Experimental results

In the laboratory, BaSc0.4Fe11.6O19 (film, magnetoplumbite, grown at 10 mTorr O2) shows a unit cell of c = 23.286 Å. According to lab measurements, Lu2C3 (I-43d, Pu2C3 type, prepared at 70 kbar, 1300 C) has a unit cell of a = 8.035 Å. According to lab measurements, YbFe2 (Fd-3m, MgCu2 type (C15)) has a unit cell of a = 7.239 Å. In the laboratory, BaCdGeS4 (orthorhombic) shows a unit cell of a = 21.69 Å, b = 21.25 Å, c = 12.78 Å. According to lab measurements, Dy0.8Ho0.2Al2 has a unit cell of a = 7.83 Å. According to lab measurements, Ni3C (R-3c, rhombohedral, hexagonal axes) has a unit cell of a = 4.553 Å, c = 12.92 Å. In the laboratory, KTaO3 (cubic perovskite type) shows a unit cell of a = 3.989 Å. In the laboratory, CoKP3O9 (P-6c2, benitoite type) shows a unit cell of a = 6.637 Å, c = 9.895 Å. In the laboratory, Nd (P63/mmc, α, hexagonal) shows a unit cell of a = 3.658 Å, c = 11.799 Å. In the laboratory, Be(NH2)2 (I41/acd, tetragonal) shows a unit cell of a = 10.17 Å, c = 16.137 Å. According to lab measurements, UGe2 (orthorhombic) has a unit cell of a = 4.009 Å, b = 15.089 Å, c = 4.095 Å. According to lab measurements, ZnLiN (F-43m, C1_b, ordered) has a unit cell of a = 4.877 Å. According to lab measurements, VC (Fm-3m, B1) has a unit cell of a = 4.17 Å. According to lab measurements, AgSbS2 (miargyrite, monoclinic) has a unit cell of a = 12.862 Å, c = 13.22 Å. According to lab measurements, NaNd(MoO4)2 (I41/a, scheelite) has a unit cell of a = 5.286 Å, c = 11.56 Å. According to lab measurements, Y3TaO7 (pyrochlore-type cell, probably defect fluorite structure) has a unit cell of a = 10.49 Å. According to lab measurements, FeCl3 (hexagonal, 548 K) has a unit cell of a = 6.097 Å, c = 17.64 Å. In the laboratory, VO1.24 (Fm-3m, NaCl type) shows a unit cell of a = 4.138 Å. In the laboratory, Sn7In18S34 shows a unit cell of a = 15.12 Å, b = 22.7 Å, c = 3.83 Å. According to lab measurements, TiC (fcc, 298 K) has a unit cell of a = 4.31 Å. According to lab measurements, Cu3BiS3 (intermediate wittichenite, modulated structure, 415 K) has a unit cell of a = 7.66 Å, b = 10.45 Å, c = 6.72 Å. In the laboratory, TiO1.25 (Fm-3m, B1 (NaCl)) shows a unit cell of a = 4.169 Å. In the laboratory, SrWO4 (I41/a, powder, scheelite, 623 K) shows a unit cell of a = 5.432 Å, c = 12.014 Å. In the laboratory, LaGe0.5Al1.5 (P6/mmm, AlB2 type, approximate composition, end of homogeneity range) shows a unit cell of a = 4.35 Å, c = 4.42 Å. According to lab measurements, ZnTm2S4 (olivine type) has a unit cell of b = 7.769 Å. In the laboratory, LiZn (Fd-3m, NaTl type (B32)) shows a unit cell of a = 6.221 Å. In the laboratory, Fe (Fm-3m, γ (fcc), phase stable above 912 °C) shows a unit cell of a = 3.65 Å. In the laboratory, Ce3I(SiS4)2 (monoclinic) shows a unit cell of b = 7.856 Å. According to lab measurements, Nd0.72Y0.28Al3(BO3)4 has a unit cell of a = 9.323 Å, c = 7.294 Å. In the laboratory, Pr2NiO4 (distorted K2NiF4 type, pseudo-tetragonal cell) shows a unit cell of a = 3.845 Å, c = 12.44 Å. In the laboratory, AgNaMn2Fe(PO4)3 (alluaudite type) shows a unit cell of a = 12.085 Å, b = 12.684 Å, c = 6.498 Å. In the laboratory, Fe27Al27Ta46 (R-3m, Fe7W6 type) shows a unit cell of a = 4.973 Å, c = 27.31 Å.